Values from experiment

When Y2Co17 (P63/mmc, Th2Ni17 type, 298 K) is measured, the saturation magnetisation is 1.27 T.
Researchers measured Ba3Zn2Fe24O41 (Z-type hexagonal ferrite, 293 K) and found that its saturation magnetisation is 0.39 T.
When MnBi (P63/mmc, NiAs type, 0 K) is measured, the saturation magnetisation is 0.855 T.
Researchers measured Fe (low-temperature limit) and found that its saturation magnetisation is 2.202 T.
When BaFe12O19 (P63/mmc, M-type, 298 K) is measured, the saturation magnetisation is 0.477 T.
Researchers measured Fe0.65Ni0.35 (nominal 36% Ni by weight) and found that its saturation magnetisation is 1.3 T.
When Fe (Im-3m, bcc, 4.2 K) is measured, the saturation magnetisation is 2.199 T.
Researchers measured Fe2O3 (maghemite (γ), 298 K) and found that its saturation magnetisation is 0.54 T.
When Fe0.971Si0.029 (1.5% Si by weight) is measured, the saturation magnetisation is 2.09 T.
When Fe0.492Co0.486V0.022 is measured, the saturation magnetisation is 2.4 T.
Researchers measured Ni (saturation at 0 K) and found that its saturation magnetisation is 0.641 T.
Researchers measured Fe14Gd2B (300 K) and found that its saturation magnetisation is 0.94 T.
Researchers measured Ni0.8141Fe0.1275Nb0.0584 and found that its saturation magnetisation is 0.6 T.
When Ni0.82Fe0.18 (film, Permalloy film, approximate value) is measured, the saturation magnetisation is 1.01 T.
When Sm0.3Lu0.3Y1.48Ca0.92Ge0.92Fe4.08O12 (Ia-3d, film, garnet, 4piMs of bubble material) is measured, the saturation magnetisation is 0.032 T.
Researchers measured Ca3Fe3.5V1.5O12 (garnet, 293 K) and found that its saturation magnetisation is 0.075 T.
Researchers measured Fe (film, 10 nm thick film, 300 K) and found that its saturation magnetisation is 2.161 T.
When Ni (99% pure) is measured, the saturation magnetisation is 0.615 T.
Researchers measured Gd3Sc0.2Fe4.8O12 (Ia-3d, garnet) and found that its saturation magnetisation is 0.03899 T.
When Co85B15 (amorphous, film, sputtered, 298 K) is measured, the saturation magnetisation is 1.35 T.
Researchers measured FeF3 (weak ferromagnetic moment, 300 K) and found that its saturation magnetisation is 0.00402 T.
Researchers measured NiFe2O4 (spinel, 298 K) and found that its saturation magnetisation is 0.34 T.
When CrBr3 (R-3, BiI3 type) is measured, the saturation magnetisation is 0.339 T.
Researchers measured MnNi3 (Pm-3m, Cu3Au(L1_2) type, ordered, extrapolated to 0 K, highest reported value, 0 K) and found that its saturation magnetisation is 1.09 T.